composition	bulk modulus (measured) [GPa]
Ni2SiO4 (Fd-3m, spinel)	223
CaCO3 (calcite)	67
NbC (Fm-3m, rock salt, from measured single-crystal elastic constants)	340
GaP	89
NiCoFeCr (fcc, 3rd-order Birch-Murnaghan fit)	206
W (293 K)	311
Ru (hcp)	320.8
CsBr	14.4
Ti0.731Nb0.224Zr0.019Ta0.007O0.019 (Im-3m, β (bcc))	113
Zn (hcp)	62
Ni (measurement temperature between 1 and 300 K)	186
TlBr (Pm-3m)	22.4